Values from experiment

## MoTe2 (exfoliated channel, flat-band condition, with Pt)
Measured results
Schottky barrier for holes: 40 meV